## Ca11InSb9 (orthorhombic)
Measured results
unit cell: b = 12.596 Å

## BaFe2As2 (orthorhombic, 5 K)
Measured results
unit cell: a = 5.62 Å, b = 5.57 Å, c = 12.94 Å